In the laboratory, Fe2O3 (γ, intrinsic value) shows a saturation magnetisation of 0.471 T. According to lab measurements, Fe5Co70Si15B10 (amorphous) has a saturation magnetisation of 0.85 T. In the laboratory, Mn0.57Ge0.43 (amorphous, film, 5 K) shows a saturation magnetisation of 0.411 T. In the laboratory, Co0.768Cr0.232 (film, electron-beam evaporated, 21.0 wt% Cr, 2.05 um thick) shows a saturation magnetisation of 0.343 T. In the laboratory, Fe0.938Si0.062 (Fe-3.2 wt% Si, grain-oriented) shows a saturation magnetisation of 2 T. According to lab measurements, Eu0.6Y2.4Fe3.85Ga1.15O12 (Ia-3d, film, garnet, LPE epitaxial film on {111} Gd3Ga5O12) has a saturation magnetisation of 0.028 T. According to lab measurements, CrTe (298 K) has a saturation magnetisation of 0.302 T. In the laboratory, BaFe12O19 (M-type hexagonal ferrite) shows a saturation magnetisation of 0.48 T. According to lab measurements, Fe7S8 (monoclinic pyrrhotite, approximate) has a saturation magnetisation of 0.101 T. In the laboratory, MnGaGe (293 K) shows a saturation magnetisation of 0.417 T. According to lab measurements, Fe0.981W0.019 (6 wt% W, saturation induction) has a saturation magnetisation of 2.1 T. According to lab measurements, Co70Fe30 (298 K) has a saturation magnetisation of 1.933 T. According to lab measurements, Fe3B (298 K) has a saturation magnetisation of 1.6 T. According to lab measurements, BaFe12O19 (298 K) has a saturation magnetisation of 0.478 T. According to lab measurements, LiFe5O8 (saturation) has a saturation magnetisation of 0.39 T. In the laboratory, BaFe12O19 (hexaferrite) shows a saturation magnetisation of 0.47 T. According to lab measurements, Fe (soft iron, saturation induction) has a saturation magnetisation of 2.16 T. In the laboratory, Ba5Co2Ti3Fe12O31 (18H, 298 K) shows a saturation magnetisation of 0.1256 T. According to lab measurements, FePt has a saturation magnetisation of 1.433 T. According to lab measurements, Ni has a saturation magnetisation of 0.611 T. According to lab measurements, Er2Fe17N2.7 (298 K) has a saturation magnetisation of 1.36 T. In the laboratory, Ni shows a saturation magnetisation of 0.641 T. In the laboratory, Ni0.774Fe0.184Cr0.042 (nominal composition) shows a saturation magnetisation of 0.8 T. In the laboratory, NiFe2O4 (film, spinel, 14 um jet vapor deposited film, as-deposited) shows a saturation magnetisation of 0.29 T. According to lab measurements, Y1.52Eu0.3Tm0.3Ca0.88Fe4.12Ge0.88O12 (Ia-3d, film, garnet, 298 K) has a saturation magnetisation of 0.0218 T. In the laboratory, Co2MnSi (Fm-3m, L21) shows a saturation magnetisation of 1.256 T. In the laboratory, BaZnFe17O27 (W-type hexaferrite, 298 K) shows a saturation magnetisation of 0.478 T. According to lab measurements, Fe (Im-3m, bcc, 0 K) has a saturation magnetisation of 2.18 T. In the laboratory, Fe2O3 (maghemite) shows a saturation magnetisation of 0.528 T. According to lab measurements, BaMn2Fe16O27 (P63/mmc, W-type, 293 K) has a saturation magnetisation of 0.39 T. In the laboratory, Gd0.38Y0.62N (film, 4.2 K) shows a saturation magnetisation of 0.8 T. In the laboratory, Li0.5Fe2.5O4 (spinel, varies with cation ordering, 298 K) shows a saturation magnetisation of 0.39 T.